As measured, Sr0.67Ca0.33LaMnTiO6 (distorted perovskite) is found to have a Curie-Weiss temperature of 105 K.